CdSe | lab-measured | transverse speed of sound 1.6 km/s
Na0.76Ca0.24Al1.24Si2.76O8 (plagioclase, displacement along [100], along [001]) | lab-measured | transverse speed of sound 3.2 km/s
Zr0.897Y0.206O2.103 (Fm-3m, fluorite, Hill average of single-crystal elastic constants, 298 K) | lab-measured | transverse speed of sound 4.3 km/s
Al2O3 (sapphire, average over crystal directions) | lab-measured | transverse speed of sound 6.2 km/s
U (293 K) | lab-measured | transverse speed of sound 2 km/s
Co2SiO4 (Pnma, olivine, Hill average from measured single-crystal elastic constants, 298 K) | lab-measured | transverse speed of sound 3.6 km/s
MgAl2O4 (Fd-3m, spinel, natural ordered spinel, isotropic average from single-crystal elastic constants, 488 K) | lab-measured | transverse speed of sound 5.5 km/s
(Mn0.04Fe0.77Mg0.12Ca0.08)3Al2Si3O12 (Ia-3d, garnet, displacement along [1-10], along [110]) | lab-measured | transverse speed of sound 4.5 km/s
K0.75Rb0.25Cl (Fm-3m, rock salt, Hill average from single-crystal constants, 300 K) | lab-measured | transverse speed of sound 2 km/s
Mg2SiO4 (forsterite, isotropic average from elastic moduli, 298 K) | lab-measured | transverse speed of sound 5 km/s
Mg0.85Fe0.15SiO3 (orthopyroxene, displacement along [010], along [100]) | lab-measured | transverse speed of sound 4.8 km/s
Mg (polycrystal, drawn and annealed) | lab-measured | transverse speed of sound 3 km/s
Er0.9Pr0.1Ba2Cu3O6.9 (ceramic, 123, corrected for porosity, 10 MHz, 80 K) | lab-measured | transverse speed of sound 2.8 km/s
MgSiO3 (enstatite (pyroxene)) | lab-measured | transverse speed of sound 4.9 km/s
BaO (Fm-3m, rock salt, adiabatic, Hill average of single-crystal constants, 296 K) | lab-measured | transverse speed of sound 2.5 km/s
Pb (slow mode, rho v^2 = (C11-C12)/2, along [110]) | lab-measured | transverse speed of sound 0.66 km/s
Mn1.62Fe1.38Al2Si3O12 (Ia-3d, garnet, polarised along [001], along [110]) | lab-measured | transverse speed of sound 4.7 km/s
Fe2GeO4 (Fd-3m, polycrystal, spinel, sample density 5.46 g/cm3) | lab-measured | transverse speed of sound 3.6 km/s
Mg0.85Fe0.15SiO3 (pyroxene, natural crystal, En85) | lab-measured | transverse speed of sound 4.8 km/s
Na0.44Ca0.56Al1.56Si2.44O8 (plagioclase, displacement along [010], along [100]) | lab-measured | transverse speed of sound 3.7 km/s
Al (commercial purity 1100-O) | lab-measured | transverse speed of sound 3.1 km/s
MgAl5.2O8.8 (Fd-3m, spinel, displacement [1-10], along [110]) | lab-measured | transverse speed of sound 4.5 km/s
Be (hexagonal, along c, 293 K) | lab-measured | transverse speed of sound 9.1 km/s
InAs (F-43m, 2.4e+17 carriers per cm³, zincblende, n-type, polarised along [1-10], along [110], 300 K) | lab-measured | transverse speed of sound 1.8 km/s